Experimental results

Al2O3 (ceramic, typical structural ceramic) | experimental | thermal conductivity 30 W/(m K)
W (273 to 373 K) | experimental | thermal conductivity 163 W/(m K)
Y (1000 K) | experimental | thermal conductivity 24 W/(m K)
Bi2Te2.7Se0.3 (polycrystal, lattice part, n-type, as-pressed fine-grained, parallel to press direction) | experimental | thermal conductivity 0.6 W/(m K)
Al2O3 (ceramic, refractory alumina, 373.2 K) | experimental | thermal conductivity 28 W/(m K)
BeO (ceramic, 99.5% beryllia, nominal, 298 K) | experimental | thermal conductivity 230 W/(m K)
Al2O3 (ceramic, approximate) | experimental | thermal conductivity 30 W/(m K)
Nb | experimental | thermal conductivity 53 W/(m K)
Al (99.99% pure, annealed, 273 to 373 K) | experimental | thermal conductivity 244 W/(m K)
CaCO3 (R-3c, calcite, in the basal plane, 623 K) | experimental | thermal conductivity 2.1 W/(m K)
SiO2 (quartz, along c, 473 K) | experimental | thermal conductivity 6.3 W/(m K)
Sn (293 K) | experimental | thermal conductivity 64 W/(m K)
BaTiO3 (ceramic, 3.4% porosity, 1200 K) | experimental | thermal conductivity 1.4 W/(m K)
Mg (673 K) | experimental | thermal conductivity 156 W/(m K)
MgO (periclase, 300 K) | experimental | thermal conductivity 59 W/(m K)
Sn (superconducting state; typical value, depends on purity and specimen size, 1 K) | experimental | thermal conductivity 150 W/(m K)
H2O (ice Ih, 93.15 K) | experimental | thermal conductivity 7 W/(m K)
NbC (Fm-3m, ceramic, NaCl type, 293 K) | experimental | thermal conductivity 14 W/(m K)
Nd (total, at twice the Debye temperature) | experimental | thermal conductivity 14 W/(m K)
SiO2 (amorphous, film, LPCVD, 470 nm thick, 2000 kg/m3, 300 K) | experimental | thermal conductivity 0.99 W/(m K)
Tb | experimental | thermal conductivity 8.8 W/(m K)
Cu0.581Ni0.419 (373 K) | experimental | thermal conductivity 22 W/(m K)
Fe (highest-purity specimen, 300 K) | experimental | thermal conductivity 80 W/(m K)
SiC (ceramic, pressureless sintered) | experimental | thermal conductivity 126 W/(m K)